Measured properties

Task: give the experimental result for BaFe18O27 (W-type hexaferrite).
Answer: density 5.31 g/cm³

Q: What density has been measured for KBr (cubic, specific gravity)?
A: 2.75 g/cm³.

Task: give the experimental result for BeO (given as relative density).
Answer: density 3.025 g/cm³

Task: give the experimental result for CuI (marshite).
Answer: density 5.63 g/cm³

Task: give the experimental result for Ca3V10O28(H2O)17 (C2, pascoite, calculated from unit cell).
Answer: density 2.46 g/cm³

Task: give the experimental result for CdAl2Te4.
Answer: density 5.1 g/cm³

Q: What density has been measured for Mg (cph)?
A: 1.7 g/cm³.

Task: give the experimental result for Pt(NH3)2Cl4 (trans).
Answer: density 3.3 g/cm³

Task: give the experimental result for Co (specific gravity, water at 0 C = 1).
Answer: density 8.95 g/cm³

Q: What density has been measured for MgAl2O4 (Fd-3m, spinel, approximate average specific gravity of gem material)?
A: 3.6 g/cm³.

Task: give the experimental result for SiO2 (amorphous, fused silica, before irradiation).
Answer: density 2.2 g/cm³

Task: give the experimental result for Pt (printed as specific gravity).
Answer: density 21.5 g/cm³

Q: What density has been measured for Pb3O4 (minium)?
A: 8.926 g/cm³.

Q: What density has been measured for Pr (β, 293 K)?
A: 6.64 g/cm³.

Task: give the experimental result for InSb (300 K).
Answer: density 5.77 g/cm³

Q: What density has been measured for Yb3Fe5O12 (Ia-3d, garnet)?
A: 7.07 g/cm³.

Task: give the experimental result for BaF2.
Answer: density 4.85 g/cm³

Task: give the experimental result for Ta2C.
Answer: density 14.9 g/cm³

Task: give the experimental result for NaI.
Answer: density 3.64 g/cm³

Q: What density has been measured for Co2Ge3S3 (R3, directly measured density)?
A: 5.54 g/cm³.

Q: What density has been measured for Al2O3 (R-3c, corundum, yellow sapphire, specific gravity)?
A: 4 g/cm³.

Q: What density has been measured for Ca(Gd0.5Ta0.5)O3 (perovskite-type)?
A: 6.514 g/cm³.

Task: give the experimental result for TiO (14% vacancies on both cation and anion sites).
Answer: density 4.96 g/cm³

Task: give the experimental result for Cu2ZnSnSe4.
Answer: density 5.67 g/cm³